- NaF (Frenkel exciton, gap minus lowest exciton energy): exciton binding energy (experimental) 0.8 eV
- Kr (solid, n=1 Frenkel exciton): exciton binding energy (experimental) 1.5 eV
- CdTe: exciton binding energy (experimental) 0.0105 eV